Experimental results

In the laboratory, Ba2TiSi2O8 (fresnoite, tetragonal) shows a piezoelectric coefficient d15 of 28 pC/N.
In the laboratory, Pb(Ti0.48Zr0.52)O3 (ceramic, poled ceramic) shows a piezoelectric coefficient d15 of 494 pC/N.
According to lab measurements, K0.45Na0.55NbO3 (ceramic, 298 K) has a piezoelectric coefficient d15 of 168 pC/N.
In the laboratory, K0.45Na0.55NbO3 (ceramic, poled ceramic, doped with 0.5 mol% K4CuNb8O23, 298 K) shows a piezoelectric coefficient d15 of 162 pC/N.
According to lab measurements, BaTiO3 (ceramic, perovskite, poled ceramic, sample II, 298 K) has a piezoelectric coefficient d15 of 260 pC/N.
According to lab measurements, Ag3AsS3 (proustite) has a piezoelectric coefficient d15 of -20 pC/N.
According to lab measurements, KB5O8(H2O)4 has a piezoelectric coefficient d15 of 1.7 pC/N.
In the laboratory, Pb(Zr0.52Ti0.48)O3 (ceramic, morphotropic phase boundary composition) shows a piezoelectric coefficient d15 of 494 pC/N.
According to lab measurements, PbMg0.2367Nb0.4733Ti0.29O3 ([001] poled, small signal) has a piezoelectric coefficient d15 of 164 pC/N.
In the laboratory, Pb(Zr0.54Ti0.46)O3 (ceramic, perovskite, poled ceramic, 298 K) shows a piezoelectric coefficient d15 of 440 pC/N.
In the laboratory, BaTiO3 (tetragonal perovskite, single crystal with many domains, 298 K) shows a piezoelectric coefficient d15 of 393.6 pC/N.
According to lab measurements, CdS has a piezoelectric coefficient d15 of -13.98 pC/N.
In the laboratory, BaTiO3 (ceramic, polarized ceramic) shows a piezoelectric coefficient d15 of 270 pC/N.